Reported measurements

## W
Lab-measured results
shear modulus: 164.1 GPa

## NaCl (Fm-3m, rock salt, Hill average of measured single-crystal elastic constants, 300 K)
Lab-measured results
shear modulus: 14.5 GPa